When Bi12TiO20 (I23, sillenite, r41) is measured, the Pockels coefficient is 5.7 pm/V.

When RbH2PO4 (r63, clamped, 298 K) is measured, the Pockels coefficient is 14 pm/V.

When Ba0.8Na0.4Nb2O6 (at 633 nm, orthorhombic (mm2), r13, clamped) is measured, the Pockels coefficient is 7.2 pm/V.

When Ba2NaNb5O15 (at 633 nm, orthorhombic, r23, low frequency (unclamped)) is measured, the Pockels coefficient is 13 pm/V.

When K0.95Li0.05Ta0.48Nb0.52O3 (at 633 nm, tetragonal, effective r_c = r33 - (no/ne)^3 r13, low frequency, under 54 V/mm DC bias, 298 K) is measured, the Pockels coefficient is 322 pm/V.

When SiO2 (quartz, r41, unclamped, at 0.409-0.605 um) is measured, the Pockels coefficient is 0.2 pm/V.

Researchers measured LiNbO3 (at 1152.3 nm, r33, clamped, 298 K) and found that its Pockels coefficient is 27 pm/V.

When KH2PO4 (at 633 nm, KDP, r41, unclamped) is measured, the Pockels coefficient is 8 pm/V.